Measured properties

In the laboratory, MgAl2O4 (Fd-3m, ceramic, spinel, at 9.3 GHz) shows a static permittivity of 8.3.
According to lab measurements, Tb3Ga5O12 (Ia-3d, garnet, 298 K) has a static permittivity of 12.48.
According to lab measurements, SrZrO3 (ceramic, perovskite) has a static permittivity of 30.
In the laboratory, LiTaO3 (along c) shows a static permittivity of 44.
According to lab measurements, BaTiO3 (tetragonal perovskite, single-domain, constant stress, along a, 298 K) has a static permittivity of 4100.
According to lab measurements, SiO2 (quartz, at 500 Hz, in the basal plane) has a static permittivity of 4.46.
According to lab measurements, Ca5Nb2Ti0.2Zr0.8O12 (ceramic, at microwave frequencies) has a static permittivity of 34.
According to lab measurements, LiNbO3 (film, thin film) has a static permittivity of 46.
According to lab measurements, LiGaO2 (effective value for high-frequency thickness-mode transducer, along c) has a static permittivity of 8.5.
According to lab measurements, KNO3 (orthorhombic, small-signal, along c, 298 K) has a static permittivity of 5.
In the laboratory, BeO (P63mc, ceramic, wurtzite, at 1 MHz) shows a static permittivity of 6.7.
According to lab measurements, Ba(Gd0.3Bi0.2Nb0.5)O3 (ceramic, at microwave frequency) has a static permittivity of 47.9.